Reported measurements

As measured, BN (ceramic, parallel to pressing direction, 2.08 g/cm3, contains 6% B2O3, 623 K) is found to have a thermal conductivity of 18.1 W/(m K).